Values from experiment

[experimental] Ni ((110) face, for CO): heat of adsorption = 126 kJ/mol